formula	melting point (lab-measured) [°C]
UO2Cl2	588
Ag91.2Sb8.8 (allargentum, incongruent)	702.5
I	113
NO2Cl (solid)	-141
CdI2 (hexagonal)	388
Sc12Ta2O23	2420
FeSi2 (tetragonal)	1212
SO2(NH2)2 (Fdd2)	92
LiNO3	246.7
Te (triple point)	449.8
P (white (α-P4))	44.1
Pd (cubic)	1554.8